Values from experiment

NaF (cubic) by measurement -> zone-centre TO phonon 244 cm⁻¹
PbF2 (Fm-3m, fluorite, 298 K) by measurement -> zone-centre TO phonon 102 cm⁻¹
Si (bulk, unstrained) by measurement -> zone-centre TO phonon 520.1 cm⁻¹
CdS (P63mc, wurtzite, E1, in the basal plane, 298 K) by measurement -> zone-centre TO phonon 235 cm⁻¹
CdTe (F-43m, zincblende, 1.2 K) by measurement -> zone-centre TO phonon 145 cm⁻¹
GaN (P63mc, film, wurtzite, E1, zero-pressure value of linear fit) by measurement -> zone-centre TO phonon 558.2 cm⁻¹
CdS (P63mc, wurtzite, A1, along c) by measurement -> zone-centre TO phonon 235 cm⁻¹
CdS (P63mc, wurtzite) by measurement -> zone-centre TO phonon 242 cm⁻¹